Measured properties

compound & method & work function [eV] \\
\hline
Mo & experiment & 4.7 \\